composition, source, bulk modulus [GPa]
"Mg1.84Fe0.16SiO4 (Pnma, olivine, adiabatic, 298 K)", measured, 126.7